Laboratory data

[experimental] Al2O3 (film, at 550 nm, listed at 573 K, probably substrate temperature): refractive index = 1.63
[experimental] CaWO4 (at 589 nm, scheelite, in the basal plane): refractive index = 1.9185
[experimental] ZnSe (at 9800 nm, CVD material, 298 K): refractive index = 2.4077
[experimental] Y2O3 (film, at 611 nm, Eu-doped, pulsed laser deposited): refractive index = 1.93
[experimental] Be2BO3(OH) (at 589 nm, hambergite, single tabulated index): refractive index = 1.591
[experimental] ZnS (at 92 nm): refractive index = 0.66
[experimental] NaAlSi2O6 (jadeite, natural specimen, middle principal value): refractive index = 1.659
[experimental] PbNb4O11 (at 632.8 nm, middle principal value): refractive index = 2.3667
[experimental] MnWO4 (at 852.1 nm, least principal value): refractive index = 2.15
[experimental] SiO2 (at 1014.06 nm, quartz, along c, 291 K): refractive index = 1.5436
[experimental] NH4MgPO4(H2O)6 (struvite, red light, middle principal value): refractive index = 1.497
[experimental] LiNbO3 (at 589.3 nm, doped with 5 mol% MgO, Li/Nb = 0.946 (congruent melt), along c): refractive index = 2.2027
[experimental] Ti3O5 (at 589 nm, anosovite, least principal value): refractive index = 2.19
[experimental] MgCO3(H2O)3 (at 589 nm, greatest principal value): refractive index = 1.526
[experimental] MgCrO4(H2O)7 (P212121, at 589 nm, orthorhombic, greatest principal value): refractive index = 1.568
[experimental] Pb2MoO5 (at 633 nm, along b): refractive index = 2.183
[experimental] LiCaAlF6 (at 633 nm, along c): refractive index = 1.386
[experimental] Al2O3 (at 589 nm, corundum, mean of highest and lowest indices): refractive index = 1.765
[experimental] SiO2 (at 589 nm, crystalline, 4-coordinated Si, mean over crystal directions if anisotropic): refractive index = 1.547
[experimental] Ca (at 589 nm): refractive index = 0.29
[experimental] CsBr (at 10000 nm, cubic, 298 K): refractive index = 1.663
[experimental] K2CuCl4(H2O)2 (at 589 nm, in the basal plane, 298 K): refractive index = 1.6365
[experimental] Ca(IO3)2(H2O)6 (at 1064 nm, greatest principal value): refractive index = 1.653
[experimental] KBr (infrared window material): refractive index = 1.5
[experimental] Ca3Al2O6(H2O)18 (at 589 nm, least principal value): refractive index = 1.479
[experimental] AgGaS2 (at 1064 nm, in the basal plane): refractive index = 2.4508
[experimental] RbF (extrapolated to infinite wavelength): refractive index = 1.389
[experimental] Mg2Al2SiO5(OH)4 (P6, at 589 nm, amesite, natural twinned crystal, strain biaxiality, greatest principal value): refractive index = 1.615
[experimental] MgSO3(H2O)6 (at 589 nm, in the basal plane): refractive index = 1.511
[experimental] C (Fd-3m, diamond, infrared window material): refractive index = 2.4
[experimental] TiO2 (P42/mnm, at 589 nm, rutile, natural crystal, along c): refractive index = 2.903
[experimental] CdTe (F-43m, zincblende, 300 K): refractive index = 2.8